Laboratory data

Measurements on Mo3Ga (Pm-3n, A15) yield a superconducting temperature of 0.76 K.
Measurements on Al2Sc (Fd-3m, C15 (Cu2Mg type)) yield a superconducting temperature of 1.02 K.
Measurements on B4ErRh4 (B4LuRh4 type (oC108)) yield a superconducting temperature of 4.3 K.
Measurements on Rh2P (C1) yield a superconducting temperature of 1.3 K.
By experiment, one obtains for La2C3 (I-43d, Pu2C3 type, stoichiometric, negligible C deficiency) a superconducting temperature of 13.4 K.
By experiment, one obtains for Bi0.5NiSb0.5 a superconducting temperature of 2 K.
Measurements on NbC0.918 yield a superconducting temperature of 7.3 K.
Measurements on AlOs yield a superconducting temperature of 0.39 K.
By experiment, one obtains for Ba0.1La1.9CuO4 (nonstoichiometric, Ba content approximate) a superconducting temperature of 35 K.
By experiment, one obtains for Hg0.75Re0.25Sr2Ca2Cu3O8 (Hg-1223 type, orthorhombic, as-prepared, O8+delta) a superconducting temperature of 107 K.
Measurements on Ti70Nb30 (polycrystal, annealed 1000 C, cold rolled 50%) yield a superconducting temperature of 8.7 K.
Measurements on Rb2BeC60 (fcc, nominal composition, RbCl by-product present) yield a superconducting temperature of 22 K.
By experiment, one obtains for RuSr2Gd1.4Ce0.6Cu2O10 (I4/mmm, polycrystal, Ru-1222, zero resistance; oxygen-deficient, O10-delta) a superconducting temperature of 40 K.
Measurements on TlBa2Ca2Cu3O9 (Tl-1223, oxygen-deficient, O9-delta) yield a superconducting temperature of 117 K.
By experiment, one obtains for CuTh2 a superconducting temperature of 3.49 K.
By experiment, one obtains for Sr3Rh4Sn13 a superconducting temperature of 4.7 K.
Measurements on FeSe0.5Te0.5 (onset) yield a superconducting temperature of 15.2 K.
By experiment, one obtains for YBa2Cu3O6.7 (approximate, plateau value) a superconducting temperature of 60 K.
Measurements on Ru yield a superconducting temperature of 0.48 K.
By experiment, one obtains for TiO (Fm-3m, rocksalt, approximate maximum, about 6% of cation sites vacant) a superconducting temperature of 3.2 K.
By experiment, one obtains for Br3Mo6Se5 (hP15, Mo6PbS8 type) a superconducting temperature of 7.1 K.
Measurements on La1.85Sr0.15CuO4 (nominal composition) yield a superconducting temperature of 33 K.
Measurements on Cu1.8Mo6S8 (Chevrel phase) yield a superconducting temperature of 10.5 K.
Measurements on Pb2Rh (C16) yield a superconducting temperature of 2.66 K.